Values from experiment

UO2 (face-centered cubic) was studied experimentally, and its density equals 10.96 g/cm³. LiAg (Pm-3m, CsCl type) was studied experimentally, and its density equals 5.99 g/cm³.